compound & method & electron mass [m_e] \\
\hline
RbCl (polaron mass, at 5 K or lower, 5 K) & experiment & 1 \\
Si (Fd-3m, diamond, X valley, longitudinal, 300 K) & experiment & 0.92 \\